When Ag (at 273 or 293 K) is measured, the density is 10.5 g/cm³.
When ZrB12 (Fm-3m, D2f (UB12 type), X-ray density) is measured, the density is 3.63 g/cm³.